Laboratory data

Experiments find that Ca3Al2(OH)12 (at 589 nm, hydrogrossularite) has a refractive index of 1.6.